Measured properties

LiHS | measured | formation enthalpy -254.4 kJ/mol
MgCl2 (298 K) | measured | formation enthalpy -643.9 kJ/mol
FeO (298 K) | measured | formation enthalpy -265.02 kJ/mol
CoP (298 K) | measured | formation enthalpy -117.6 kJ/mol
Mg5Si2O8(OH)2 (chondrodite, 298 K) | measured | formation enthalpy -5206 kJ/mol
TiOCl (FeOCl type, 298 K) | measured | formation enthalpy -761.5 kJ/mol
B(OH)3 (298.15 K) | measured | formation enthalpy -1094.8 kJ/mol
Ca6Si6O17(OH)2 (xonotlite, 298 K) | measured | formation enthalpy -10022 kJ/mol
SnCl2(H2O)2 (298.15 K) | measured | formation enthalpy -945.4 kJ/mol
BaUO3 (cubic, derived from samples BaUO3.20 and BaUO3.06, 298.15 K) | measured | formation enthalpy -1690 kJ/mol
TiO2 (amorphous, 298 K) | measured | formation enthalpy -900.2 kJ/mol
Si3N4 (298.15 K) | measured | formation enthalpy -787.8 kJ/mol
BeH2 (298 K) | measured | formation enthalpy -19 kJ/mol
WSi2 | measured | formation enthalpy -91.8 kJ/mol
NaAlSi3O8 (albite, 298 K) | measured | formation enthalpy -3936.2 kJ/mol
MgSiO3 (R-3, ilmenite, 298 K) | measured | formation enthalpy -1486.6 kJ/mol